Laboratory data

[experimental] SiC (ceramic, hot-pressed, Al2O3 additive): linear thermal expansion coefficient = 4.5 10⁻⁶/K
[experimental] Al6Si2O13 (ceramic, mullite, package material): linear thermal expansion coefficient = 4.2 10⁻⁶/K
[experimental] SiO2 (amorphous, 293 K): linear thermal expansion coefficient = 0.41 10⁻⁶/K
[experimental] UBe13 (293 to 1333 K): linear thermal expansion coefficient = 16.7 10⁻⁶/K